Task: give the experimental result for Ni0.3Zn0.7Fe2O4 (ferromagnetic Curie point, lower end of the magnetic transition region).
Answer: Curie temperature 295 K

Q: What Curie temperature has been measured for Fe2Zr?
A: 600 K.

Task: give the experimental result for GdNiIn (P-62m, ZrNiAl type).
Answer: Curie temperature 96 K

Task: give the experimental result for Fe3O4 (magnetite, ferrimagnetic ordering temperature).
Answer: Curie temperature 858 K

Task: give the experimental result for Ni2MnGa (Fm-3m, L2_1).
Answer: Curie temperature 379 K

Q: What Curie temperature has been measured for La0.9Bi0.1MnO3?
A: 198 K.

Q: What Curie temperature has been measured for MnFeP0.5As0.2Si0.3 (on cooling, first-order transition with thermal hysteresis)?
A: 263 K.

Q: What Curie temperature has been measured for EuFe2P2?
A: 27 K.

Task: give the experimental result for Pt0.9949Co0.0051.
Answer: Curie temperature 2.7 K

Q: What Curie temperature has been measured for MgFe2O4 (Fd-3m, spinel, partly inverse, about 10% Mg tetrahedral)?
A: 713 K.

Q: What Curie temperature has been measured for Y3Co0.2Fe4.6Ge0.2O12?
A: 514 K.

Task: give the experimental result for MnAs (P63/mmc, NiAs type, first-order magnetostructural transition to paramagnetic MnP-type phase).
Answer: Curie temperature 318 K

Q: What Curie temperature has been measured for Np3As4?
A: 81 K.

Task: give the experimental result for Fe2O3 (maghemite).
Answer: Curie temperature 948 K

Q: What Curie temperature has been measured for Sm2Fe17N3 (R-3m, rhombohedral, Th2Zn17 type)?
A: 749 K.

Task: give the experimental result for Fe3Ge (ε (hexagonal)).
Answer: Curie temperature 640 K